Values from experiment

In the laboratory, HgO (yellow, orthorhombic, 298 K) shows a standard entropy of 69.87 J/(mol K).

According to lab measurements, CsClO3 (298.15 K) has a standard entropy of 156 J/(mol K).

According to lab measurements, BaH2 (orthorhombic, 298 K) has a standard entropy of 67 J/(mol K).

According to lab measurements, Cr2O3 (rhombohedral, 298 K) has a standard entropy of 81.2 J/(mol K).